The band-gap energy is 1.93 eV for Li2HgSnSe4 and 0 eV for AuSn2.